Experiment gives SiO2 (α-cristobalite, tetragonal) a unit cell of a = 4.971 Å, c = 6.918 Å.

Experiment gives Al108Cu6Ru24Si6 (Im-3, powder, MI-type 1/1-1/1-1/1 approximant) a unit cell of a = 12.683 Å.

Experiments find that TaP (NbAs type) has a unit cell of a = 3.319 Å, c = 11.341 Å.

Experiments find that RuS2 (Pa-3, C2 (pyrite type)) has a unit cell of a = 5.57 Å.

Experiment gives P4S5 a unit cell of a = 6.412 Å, b = 10.903 Å, c = 6.694 Å.

Experiment gives Ca5(PO4)3(OH) (hydroxylapatite, hexagonal) a unit cell of a = 9.41 Å, c = 6.87 Å.

Experiments find that LaCu5 (P6/mmm, CaCu5 type) has a unit cell of a = 5.169 Å.

Experiments find that Ni2Si (δ, C23) has a unit cell of a = 4.99 Å, b = 7.03 Å, c = 3.72 Å.

Experiment gives TiO2 (I41/amd, film, anatase, on TiN deposited at 350 C) a unit cell of a = 3.776 Å, c = 9.345 Å.

Experiment gives Au77Mg23 (P63/mcm) a unit cell of a = 14.927 Å, c = 9.441 Å.

Experiments find that Na0.9Fe0.9Si0.1O2 (powder, β-NaFeO2 type) has a unit cell of a = 5.573 Å, b = 5.362 Å, c = 7.184 Å.

Experiments find that Fe3B (low-temperature phase, metastable phase) has a unit cell of a = 8.648 Å.

Experiment gives LiThF5 (I41/a, tetragonal) a unit cell of a = 15.1 Å, c = 6.6 Å.

Experiment gives Eu2SiO5 (RE2[SiO4]O structure type A) a unit cell of a = 9.142 Å, b = 7.054 Å, c = 6.79 Å.

Experiment gives Rb2SeCl6 (Fm-3m, K2PtCl6 type (J1_1)) a unit cell of a = 10 Å.

Experiment gives Fe2O3 (maghemite (γ)) a unit cell of a = 8.35 Å.

Experiment gives CuGaS2 (I-42d, chalcopyrite, 298 K) a unit cell of a = 5.35 Å, c = 10.46 Å.

Experiment gives Bi3Se4 a unit cell of a = 4.29 Å, c = 41.1 Å.

Experiments find that EuNiGe3 (I4mm, BaNiSn3 type) has a unit cell of c = 9.891 Å.

Experiments find that SiC (F-43m, cubic, zincblende) has a unit cell of a = 4.358 Å.

Experiment gives AlPt (film, rhombohedral) a unit cell of a = 15.634 Å, c = 5.308 Å.

Experiments find that Ag2SO4 (orthorhombic) has a unit cell of a = 10.26 Å, b = 12.7 Å, c = 5.818 Å.

Experiment gives Ta2Mn4O9 (P-3c1, Nb2Mn4O9 type) a unit cell of a = 5.337 Å, c = 14.333 Å.

Experiments find that Bi2Sn2O7 (polycrystal, pyrochlore-type, tetragonal) has a unit cell of a = 21.328 Å, c = 21.4 Å.

Experiment gives GdCo6Ge6 (YCo6Ge6 type) a unit cell of c = 3.931 Å.

Experiments find that CuB2O4 (I-42d, tetragonal) has a unit cell of a = 11.484 Å, c = 5.62 Å.

Experiment gives Cr3B4 (orthorhombic) a unit cell of a = 2.986 Å, b = 13.02 Å, c = 2.952 Å.

Experiments find that GaSb (zincblende) has a unit cell of a = 6.095 Å.

Experiment gives Sm6MnGe2S14 (hexagonal) a unit cell of a = 10.03 Å.

Experiment gives Li2TiF6 (P42/mnm, trirutile) a unit cell of a = 4.63 Å.

Experiments find that LaNi4Co (P6/mmm, CaCu5 type) has a unit cell of a = 5.037 Å, c = 3.983 Å.

Experiment gives La1.85Sr0.15Cu0.95Ni0.05O4 (powder, tetragonal) a unit cell of a = 3.776 Å, c = 13.208 Å.